compound	density (measured) [g/cm³]
AgSbS2 (C2/c, miargyrite)	5.26
SrS2O3(H2O)5 (monoclinic, 290 K)	2.17
KBr (300 K)	2.7533
Fe (bcc, 298 K)	7.85
V (298 K)	6
Ca2SiO4 (I, monoclinic, 298 K)	3.27
GdS (Fm-3m, NaCl type)	7.26
Al (cubic, 293 K)	2.7